Experimental results

AlN (ceramic, sintered with Y2O3-CaO-Li2O additive) by measurement -> thermal conductivity 172 W/(m K)